Measurements on LiAlSi2O6 (at 589 nm, spodumene, natural mineral, sodium content unknown, least principal value) yield a refractive index of 1.651. Measurements on Na6(SO4)2FCl (at 589 nm, sulphohalite) yield a refractive index of 1.454. Measurements on Bi12TiO20 (I23, γ, bcc sillenite) yield a refractive index of 2.5619. By experiment, one obtains for Zn5CaFe2(AsO4)6(H2O)14 (at 589 nm, fahleite, greatest principal value) a refractive index of 1.656. By experiment, one obtains for PbS2O6(H2O)4 (at 589 nm, trigonal, along c) a refractive index of 1.653. Measurements on Na6Mg(SO4)4 (at 589 nm, vanthoffite, middle principal value) yield a refractive index of 1.4876. By experiment, one obtains for K2(UO2)2(VO4)2(H2O)3 (P21/c, at 589 nm, carnotite, middle principal value) a refractive index of 1.93. By experiment, one obtains for K2CuCl4(H2O)2 (P42/mnm, at 589 nm, mitscherlichite, in the basal plane) a refractive index of 1.6438. By experiment, one obtains for MnSiO3 (at 589 nm, rhodonite, single value for birefringent mineral) a refractive index of 1.73. Measurements on K2Ni(SO4)2(H2O)6 (at 589 nm, monoclinic, middle principal value) yield a refractive index of 1.492. Measurements on NaF (at 24000 nm) yield a refractive index of 0.24. By experiment, one obtains for As2O3 (at 589 nm, claudetite, least principal value) a refractive index of 1.871.